Sr(Mg0.33Nb0.67)O3 (hexagonal ordered Ba(Sr0.33Ta0.67)O3 type) was studied experimentally, and its unit cell equals a = 5.66 Å, c = 6.98 Å.